Laboratory data

compound & method & activation energy of diffusion [kJ/mol] \\
\hline
CsCl (for Cl, 760 to 880 K) & experiment & 152 \\
CaAl2Si2O8 (anorthite, 18O tracer, dry O2 gas at 0.1 MPa, natural An97Ab3, for O, along normal to (001), 1123 to 1573 K) & experiment & 236 \\
Ti (β, high-temperature term of two-exponential fit, for Mo, 1170 to 1900 K) & experiment & 272 \\
SiO2 (for H2) & experiment & 36 \\
Y (α, for Ni, 1290 to 1620 K) & experiment & 96.5 \\
Al0.236Fe0.764 (polycrystal, for Co) & experiment & 251.2 \\
Ag (for O, 685 to 1135 K) & experiment & 46 \\
Cr0.344Ni0.656 (polycrystal, for Ni, 1223 to 1473 K) & experiment & 289.5 \\
Al2O3 (chemically polished or ion-milled surface, for O) & experiment & 665 \\
V (for V, 1600 to 2100 K) & experiment & 394 \\
Mg2SiO4 (olivine, Fe-Mg interdiffusion, extrapolated to pure forsterite, for Fe, along c) & experiment & 252 \\
Fe (γ, chemical interdiffusion, 0-0.83 mol% Mo, for Mo, 1423 to 1538 K) & experiment & 247 \\
Be (for Ag, along c, 929 to 1170 K) & experiment & 164.5 \\
Al (polycrystal, for Zn, 614 to 920 K) & experiment & 119.6 \\
Ni (polycrystal, for Co, 1123 to 1643 K) & experiment & 269.6 \\
MgO (Fm-3m, rock-salt, extrinsic, for Mg) & experiment & 266 \\
Ni (for Sn, 1242 to 1642 K) & experiment & 267 \\
Cu0.36Zn0.64 (γ, chemical interdiffusion coefficient, for Zn, 648 to 923 K) & experiment & 80.8 \\
Fe0.71Ni0.29 (for Ni, 1173 to 1473 K) & experiment & 301.4 \\
C (powder, diamond, carbonado, below 1500 C, volume diffusion, for He) & experiment & 103 \\
SiO2 (amorphous, vacancy mechanism, for O) & experiment & 295 \\
U0.59Zr0.41 (polycrystal, for Zr, 1173 to 1338 K) & experiment & 118.5 \\
In0.12Pb0.88 (polycrystal, for Pb, 468 to 558 K) & experiment & 64 \\
Zr (Im-3m, polycrystal, β, for Sn) & experiment & 163.3 \\
Zr (Im-3m, polycrystal, β, for Cr, 1173 to 1473 K) & experiment & 134 \\
Mg2SiO4 (Pnma, forsterite, 18O tracer, for O, 1573 to 1873 K) & experiment & 293 \\
Nb (polycrystal, for Cr, 1220 to 1766 K) & experiment & 337.5 \\
Zr0.85Ca0.15O1.85 (ZrO2 stabilised with 15 mol% CaO, for Zr) & experiment & 390 \\
Au0.5Ni0.5 (polycrystal, for Ni) & experiment & 186.3 \\
Sn (for Cu, 413 to 503 K) & experiment & 33.1 \\
Zr0.902Nb0.098 (for Zr, 1173 to 1473 K) & experiment & 147 \\
YBa2Cu3O7 (film, chemical diffusion, approximate value, for Ca, along c, 973 to 1143 K) & experiment & 113 \\